{"formula": "NpN (Fm-3m, rock-salt, 300 K)", "source": "experimental", "unit cell": "a = 4.9 Å"}